Values from experiment

Al2O3 (1000 K) | experimental | Knoop hardness 680 kgf/mm²
Ge (25 g load, orientation-dependent) | experimental | Knoop hardness 750 kgf/mm²